[measured] Nb (Im-3m, bcc, uncertain, 298 K): standard entropy = 36.5 J/(mol K)
[measured] As2Se3 (298.15 K): standard entropy = 194.56 J/(mol K)
[measured] Pb2V2O7 (298 K): standard entropy = 274.1 J/(mol K)
[measured] MnO (manganosite, 298 K): standard entropy = 59.02 J/(mol K)
[measured] Ti2O3 (298.15 K): standard entropy = 77.2 J/(mol K)
[measured] UO2 (Fm-3m, CaF2 type, 298 K): standard entropy = 77.8 J/(mol K)
[measured] Pr (298 K): standard entropy = 74.16 J/(mol K)
[measured] N2O5 (solid, 298 K): standard entropy = 178.7 J/(mol K)
[measured] PbCl2 (orthorhombic): standard entropy = 136 J/(mol K)